{"formula": "GaAs (impure n-type, resistivity 0.13 ohm cm, Hall coefficient 230 cm3/C, Hall)", "source": "measured", "electron mobility [cm²/(V s)]": 1800}
{"formula": "SiC (R3m, 15R, n-type, carrier density below 1e17 cm-3, 298 K)", "source": "measured", "electron mobility [cm²/(V s)]": 382}
{"formula": "ZnO (P63mc, wurtzite)", "source": "measured", "electron mobility [cm²/(V s)]": 175}
{"formula": "GaAs (film, 2.5e+15 carriers per cm³, n-type vapour phase epitaxial, carriers given as N_D-N_A, Hall, 78 K)", "source": "measured", "electron mobility [cm²/(V s)]": 42000}
{"formula": "CdSe (impurity concentration 1e14 cm-3, 300 K)", "source": "measured", "electron mobility [cm²/(V s)]": 620}
{"formula": "SnO2 (high-conductivity CVT-grown sample, Hall, 298 K)", "source": "measured", "electron mobility [cm²/(V s)]": 150}
{"formula": "C (Fd-3m, film, diamond, n-type, homoepitaxial CVD, 3e18 cm-3 phosphorus, Hall, 298 K)", "source": "measured", "electron mobility [cm²/(V s)]": 240}
{"formula": "Na (Hall mobility, conductivity times Hall coefficient, Hall)", "source": "measured", "electron mobility [cm²/(V s)]": 53}
{"formula": "Si (film, n-type, donors 7.57e18 cm-3, MBE, in-plane, 295 K)", "source": "measured", "electron mobility [cm²/(V s)]": 120}
{"formula": "CdO (film, 4.7e+20 carriers per cm³, 2.5% Sn-doped, epitaxial on MgO(111), pulsed laser deposition)", "source": "measured", "electron mobility [cm²/(V s)]": 609}
{"formula": "GaP (300 K)", "source": "measured", "electron mobility [cm²/(V s)]": 160}
{"formula": "InP (film, 7e+14 carriers per cm³, n-type, unintentionally doped, MBE epitaxial layer, 77 K)", "source": "measured", "electron mobility [cm²/(V s)]": 34000}